composition & method & elastic constant C12 [GPa] \\
\hline
HgS (β, 300 K) & experiment & 62.2 \\
KCl (Fm-3m, rocksalt) & experiment & 6.6 \\
SiO2 (β-SiO2, 873 K) & experiment & 16 \\
GaSb & experiment & 40.3 \\